Experimental results

Experiment gives Sr3Al2O6 (298 K) a standard entropy of 255.38 J/(mol K).

Experiment gives Ti3O5 (monoclinic, 298 K) a standard entropy of 129.4 J/(mol K).